Reported measurements

Experiment gives K2FeCl5(H2O) (at 589 nm, erythrosiderite, least principal value) a refractive index of 1.715.
Experiments find that SnO2 (film, at 400 nm) has a refractive index of 2.